Laboratory data

Q: What density has been measured for Ta (298 K)?
A: 16.47 g/cm³.

Q: What density has been measured for Na2SO4 (thenardite)?
A: 2.68 g/cm³.

Q: What density has been measured for Pb (commercial chemical lead, 298 K)?
A: 11.34 g/cm³.

Q: What density has been measured for Th (initial density of shock-compression sample)?
A: 11.68 g/cm³.

Task: give the experimental result for K2S4O6.
Answer: density 2.296 g/cm³

Q: What density has been measured for Sb2Se3 (Pnma)?
A: 5.848 g/cm³.

Q: What density has been measured for Zn (vacuum-distilled, then compressed, 293 K)?
A: 7.13 g/cm³.

Q: What density has been measured for K2(UO2)2(VO4)2(H2O)3 (carnotite)?
A: 4.95 g/cm³.

Task: give the experimental result for AlN (ceramic, calculated from lattice constants).
Answer: density 3.26 g/cm³

Q: What density has been measured for WV2O7 (C2, monoclinic, directly measured, not X-ray)?
A: 5.41 g/cm³.

Q: What density has been measured for YBe13?
A: 2.56 g/cm³.

Task: give the experimental result for S (amorphous, γ, yellow, amorphous, 293 K).
Answer: density 1.92 g/cm³

Task: give the experimental result for Cu2Se (berzelianite).
Answer: density 6.836 g/cm³

Task: give the experimental result for Ti0.8619Cr0.1381 (Im-3m, β (bcc), brine quenched).
Answer: density 4.834 g/cm³

Task: give the experimental result for Ba12Sn4S23 (monoclinic, calculated from X-ray cell).
Answer: density 4.271 g/cm³

Q: What density has been measured for MgCrO4(H2O)7?
A: 1.695 g/cm³.

Task: give the experimental result for SrBr2.
Answer: density 4.21 g/cm³

Task: give the experimental result for Cu2Cl(OH)3 (atacamite, typical value for natural mineral).
Answer: density 3.76 g/cm³

Q: What density has been measured for KInSi1.32Sn0.68Se6 (calculated from X-ray cell)?
A: 4.179 g/cm³.

Q: What density has been measured for SiO2 (P3221, quartz, directly measured density)?
A: 2.66 g/cm³.

Task: give the experimental result for V2O5 (295.8 K).
Answer: density 3.352 g/cm³

Task: give the experimental result for NH4Au(CN)4(H2O) (298 K).
Answer: density 2.15 g/cm³

Q: What density has been measured for Fe (polycrystal, 99.95% purified iron sheet)?
A: 7.88 g/cm³.

Q: What density has been measured for USn3?
A: 10 g/cm³.